Measured properties

Measurements on Sn (white tin (tetragonal)) yield a superconducting temperature of -269.37 °C. Measurements on NbN yield a superconducting temperature of -256.65 °C.